Experimental results

Cd (P63/mmc, hcp) by measurement -> bulk modulus 46.7 GPa
Fe3O4 (magnetite, mean of several literature measurements) by measurement -> bulk modulus 184 GPa
Ce0.7Lu0.3O1.85 (Fm-3m, powder, fluorite) by measurement -> bulk modulus 191 GPa
Ge (Fd-3m, diamond structure, 295 K) by measurement -> bulk modulus 74.9 GPa
SrSO4 (celestite, isotropic polycrystal average) by measurement -> bulk modulus 82.5 GPa
CaCO3 (R-3c, calcite) by measurement -> bulk modulus 76 GPa
In0.53Ga0.47As (F-43m, zincblende, lattice-matched to InP) by measurement -> bulk modulus 69 GPa
Ge25Se75 (amorphous, derived from Young's modulus and Poisson's ratio) by measurement -> bulk modulus 13.69 GPa
Te (isothermal, 298 K) by measurement -> bulk modulus 23 GPa
CsI (cubic, from single-crystal elastic constants, 295 K) by measurement -> bulk modulus 12.4 GPa
Mg (hexagonal, derived from measured stiffnesses, Voigt and Reuss averages equal, 160 K) by measurement -> bulk modulus 36.3 GPa
CsI (Pm-3m, CsCl type, adiabatic, from single-crystal elastic constants, 286 K) by measurement -> bulk modulus 12.6 GPa